- CuI: electron affinity (experimental) 3 eV
- Cu2S: electron affinity (experimental) 4.3 eV
- Cu2S (chalcocite, orthorhombic): electron affinity (experimental) 4.3 eV
- Si (Fd-3m, diamond, 300 K): electron affinity (experimental) 4.03 eV
- KBr (from Ag vacuum threshold minus Ag contact barrier): electron affinity (experimental) 0.5 eV
- Cu2S (hexagonal, p-type): electron affinity (experimental) 4.2 eV
- ZnS (cubic, 298 K): electron affinity (experimental) 3.9 eV
- C (Fd-3m, diamond, 298 K): electron affinity (experimental) 0.9 eV
- C ((100) face, diamond, clean surface): electron affinity (experimental) 0.65 eV
- Si: electron affinity (experimental) 3.95 eV
- SrTiO3: electron affinity (experimental) 3.9 eV
- ZnS (zincblende): electron affinity (experimental) 3.9 eV
- Xe (film, solid, 40 K): electron affinity (experimental) 0.46 eV
- Si3N4 (amorphous): electron affinity (experimental) 2 eV
- ZnSnP2: electron affinity (experimental) 4.25 eV
- SiC (3C): electron affinity (experimental) 4 eV
- Si (amorphous): electron affinity (experimental) 3.8 eV
- GaAs (p-type): electron affinity (experimental) 4.07 eV
- GaSb (vacuum-cleaved surface): electron affinity (experimental) 4.06 eV
- GaN: electron affinity (experimental) 3.5 eV
- C (Fd-3m, (100) face, diamond, oxygen-terminated surface, after 500 C anneal): electron affinity (experimental) 1.4 eV
- TiO2: electron affinity (experimental) 3.9 eV
- AlSb (F-43m, zincblende, 300 K): electron affinity (experimental) 3.6 eV
- KCl: electron affinity (experimental) 0.4 eV
- Ge: electron affinity (experimental) 4.14 eV
- ZnO (hexagonal): electron affinity (experimental) 4.2 eV
- NaCl: electron affinity (experimental) 0.5 eV